Rh₂O₃ (I) is a semiconductor. Its band gap is about 1.4 eV.

Rh₂Ga₉ has a band gap of 0 eV. It is a metal.